Values from experiment

Measurements on TiO2 (P42/mnm, rutile, average value) yield a transverse speed of sound of 5400 m/s.

By experiment, one obtains for LiNbO3 (R3c, congruent composition, polarised along Z, along a) a transverse speed of sound of 4801.2 m/s.

Measurements on Pb (rolled) yield a transverse speed of sound of 700 m/s.

By experiment, one obtains for URu2Si2 (tetragonal, along c) a transverse speed of sound of 3210 m/s.

Measurements on SiO2 (quartz, BC-cut, shear mode, along BC-cut normal) yield a transverse speed of sound of 5000 m/s.

By experiment, one obtains for Tl (P63/mmc, hcp) a transverse speed of sound of 480 m/s.

Measurements on SiO2 (amorphous, fused silica) yield a transverse speed of sound of 3764 m/s.

Measurements on LiNbO3 (quasi-shear wave, about 5 deg from Z axis in Y-Z plane) yield a transverse speed of sound of 3600 m/s.